{"formula": "V3Ge (Pm-3n, beta-W type (A15))", "source": "experimental", "unit cell": "a = 4.769 Å"}
{"formula": "Sm2O3 (B-type)", "source": "experimental", "unit cell": "a = 14.2 Å, b = 3.627 Å, c = 8.856 Å"}
{"formula": "YBa2Cu3O7", "source": "experimental", "unit cell": "a = 3.824 Å, b = 3.887 Å, c = 11.657 Å"}
{"formula": "Al2O3 (sillimanite type, orthorhombic, possibly stabilised by Ni ions)", "source": "experimental", "unit cell": "a = 7.59 Å, b = 7.67 Å, c = 2.88 Å"}
{"formula": "RaF2 (Fm-3m, C1)", "source": "experimental", "unit cell": "a = 6.379 Å"}
{"formula": "CsB5O8 (α, P21/n setting, 298 K)", "source": "experimental", "unit cell": "a = 7.117 Å, b = 9.634 Å, c = 10.391 Å"}
{"formula": "Gd2Fe17N2.4 (R-3m, Th2Zn17 type)", "source": "experimental", "unit cell": "a = 8.69 Å, c = 12.66 Å"}
{"formula": "DyMn2O5 (298 K)", "source": "experimental", "unit cell": "a = 7.34 Å"}
{"formula": "(La0.7Sr0.3)0.9Co0.7Mn0.3O3 (powder, rhombohedral perovskite, hexagonal axes, oxygen content 3-delta)", "source": "experimental", "unit cell": "a = 5.442 Å, c = 13.3 Å"}
{"formula": "NaCeF4 (β2-Na2ThF6 type)", "source": "experimental", "unit cell": "a = 6.15 Å, c = 3.78 Å"}
{"formula": "NH4FeF3 (Pm-3m, cubic perovskite)", "source": "experimental", "unit cell": "a = 4.177 Å"}
{"formula": "B10H14 (monoclinic, pseudo-orthorhombic, P112/a setting, gamma = 90 deg is the monoclinic angle)", "source": "experimental", "unit cell": "a = 14.37 Å, b = 20.98 Å, c = 5.69 Å"}
{"formula": "KCl", "source": "experimental", "unit cell": "a = 6.23 Å"}
{"formula": "CeNiSi2 (CeNiSi2 type)", "source": "experimental", "unit cell": "a = 4.141 Å, b = 16.418 Å, c = 4.068 Å"}
{"formula": "Ti83.9Fe9.4Cr5.6Ni1.1 (Im-3m, polycrystal, β-Ti, bcc, as-cast arc-melted alloy)", "source": "experimental", "unit cell": "a = 3.21 Å"}
{"formula": "Zr (hexagonal)", "source": "experimental", "unit cell": "c = 5.15 Å"}